Measured properties

[experimental] Cd (γ): heat capacity = 26 J/(mol K)
[experimental] Mg2SiO4 (forsterite): heat capacity = 110 J/(mol K)